Experimental results

ZnO (film, deposited at 200 C, annealed at 500 C, spectroscopic ellipsometry) was studied experimentally, and its optical gap equals 3.2 eV.

As measured, GeSe2 (amorphous, optical absorption) is found to have an optical gap of 2.2 eV.

Cu2O (film, SILAR film, bath pH 7.33, 1130 nm thick) was studied experimentally, and its optical gap equals 2.1 eV.

TlSe (tetragonal, fundamental absorption edge, infrared transmission, 300 K) was studied experimentally, and its optical gap equals 0.8 eV.